Values from experiment

TbCr4Al8 (I4/mmm, ThMn12 type) by measurement -> Curie-Weiss temperature -5 K
Co0.05Au0.95 (approximate, spin-glass alloy) by measurement -> Curie-Weiss temperature -1 K
Pt (fit over 290-720 K) by measurement -> Curie-Weiss temperature -1100 K
PrCo2B2 by measurement -> Curie-Weiss temperature 21 K